{"formula": "CrS1.194", "source": "experimental", "Curie temperature [K]": 305}
{"formula": "Co2TiSi (Fm-3m, L2_1)", "source": "experimental", "Curie temperature [K]": 380}
{"formula": "Er0.55Y0.45Co2 (long-range order of itinerant Co d-subsystem, approximate)", "source": "experimental", "Curie temperature [K]": 11}
{"formula": "MgFe2O4 (Fd-3m, spinel)", "source": "experimental", "Curie temperature [K]": 700}
{"formula": "Sr2FeMoO6 (ordered double perovskite)", "source": "experimental", "Curie temperature [K]": 415}
{"formula": "HoPd2Si (Pnma, Fe3C type)", "source": "experimental", "Curie temperature [K]": 3.5}
{"formula": "Co2.2Mn0.8O4 (approximate)", "source": "experimental", "Curie temperature [K]": 188}
{"formula": "Fe2.25Ni0.75P", "source": "experimental", "Curie temperature [K]": 525}
{"formula": "NiSnF6(H2O)6", "source": "experimental", "Curie temperature [K]": 0.164}
{"formula": "LaMn0.95Zn0.05O3", "source": "experimental", "Curie temperature [K]": 185}
{"formula": "Pd0.9985Fe0.0015", "source": "experimental", "Curie temperature [K]": 2.12}
{"formula": "Gd2Ni17 (P63/mmc, polycrystal, Th2Ni17 type)", "source": "experimental", "Curie temperature [K]": 175}
{"formula": "UCo5.3 (rhombohedral)", "source": "experimental", "Curie temperature [K]": 360}
{"formula": "Tb0.9Ho0.1", "source": "experimental", "Curie temperature [K]": 196}
{"formula": "Y3Ni7B2C (P63/mmc)", "source": "experimental", "Curie temperature [K]": 36}
{"formula": "LaMnO3.12 (perovskite, approximate; oxygen-rich)", "source": "experimental", "Curie temperature [K]": 170}
{"formula": "UGaIr (P-62m, Fe2P type)", "source": "experimental", "Curie temperature [K]": 63}
{"formula": "Au2Mn1.4Al0.6", "source": "experimental", "Curie temperature [K]": 314}
{"formula": "Co2TiSn (Heusler)", "source": "experimental", "Curie temperature [K]": 359}
{"formula": "Co0.6Ni1.4VO4 (Fd-3m, spinel)", "source": "experimental", "Curie temperature [K]": 191}
{"formula": "Nd3Fe3.7Sc1.3O12 (approximate)", "source": "experimental", "Curie temperature [K]": 150}
{"formula": "Sm3Fe5O12 (garnet)", "source": "experimental", "Curie temperature [K]": 573.4}
{"formula": "La0.7Ag0.3MnO3", "source": "experimental", "Curie temperature [K]": 306}
{"formula": "Dy3Ni7B2 (P63/mmc)", "source": "experimental", "Curie temperature [K]": 22.8}
{"formula": "Au4Mn0.2Cr0.8", "source": "experimental", "Curie temperature [K]": 150}
{"formula": "UPSe (P4/nmm, PbFCl type)", "source": "experimental", "Curie temperature [K]": 105}
{"formula": "Gd0.6Y0.4Al2", "source": "experimental", "Curie temperature [K]": 100}
{"formula": "HoMo6S8 (Chevrel phase, Ho moments order, superconductivity lost)", "source": "experimental", "Curie temperature [K]": 0.65}
{"formula": "Co2SnO4 (Fd-3m, polycrystal, spinel, approximate; ferrimagnetic ordering, printed as Néel temperature TN)", "source": "experimental", "Curie temperature [K]": 41}
{"formula": "Fe (α)", "source": "experimental", "Curie temperature [K]": 1040}
{"formula": "La0.7Sr0.3MnO3", "source": "experimental", "Curie temperature [K]": 362}
{"formula": "Co0.53Ga0.47 (quenched sample)", "source": "experimental", "Curie temperature [K]": 12}